Values from experiment

Experiments find that As2Te3 (amorphous, film, optical (Tauc) gap, optical absorption) has a temperature slope of the gap of -0.5 meV/K. Experiments find that AlSb has a temperature slope of the gap of -0.35 meV/K. Experiment gives KH3(SeO3)2 (paraelectric phase, above -61.6 C, Z section, optical absorption edge) a temperature slope of the gap of -0.68 meV/K. Experiments find that GaAs (direct gap, linear coefficient) has a temperature slope of the gap of -0.4 meV/K. Experiment gives GaSb (F-43m, zincblende) a temperature slope of the gap of -0.41 meV/K. Experiments find that SbSBr (approximate, light absorption) has a temperature slope of the gap of -0.9 meV/K. Experiments find that BaTiO3 (cubic, polarized light, paraelectric region, optical absorption edge) has a temperature slope of the gap of -0.4 meV/K. Experiment gives KH3(SeO3)2 (above transition at -62 C, optical absorption edge) a temperature slope of the gap of -0.7 meV/K. Experiments find that GaAs (F-43m, zincblende, direct gap, 300 K) has a temperature slope of the gap of -0.39 meV/K. Experiments find that Ga0.47In0.53As (linear coefficient, on InP, optical absorption) has a temperature slope of the gap of -0.35 meV/K. Experiments find that LiNbO3 (from shift of absorption edge, optical absorption) has a temperature slope of the gap of -0.84 meV/K. Experiment gives Bi2Te3 (Sb2Te3 type, indirect gap, nearly intrinsic crystal, optical transmission) a temperature slope of the gap of -0.095 meV/K. Experiment gives InSb a temperature slope of the gap of -0.35 meV/K. Experiments find that Te3Cl2 (allowed transition, optical absorption) has a temperature slope of the gap of -0.93 meV/K. Experiment gives Hg0.638Cd0.362Te (optical absorption, 4.2 to 300 K) a temperature slope of the gap of 0.14 meV/K. Experiments find that Si (linear approximation of gap versus temperature) has a temperature slope of the gap of -0.28 meV/K.